Reported measurements

[measured] Li3As (P63/mmc, Na3As type): unit cell = a = 4.4 Å